Measured properties

composition, source, microindentation hardness [GPa]
Al2O3 (γ), experimental, 12.5
"TiC0.62 (Fm-3m, NaCl type, low-carbon end of homogeneity range)", experimental, 19.3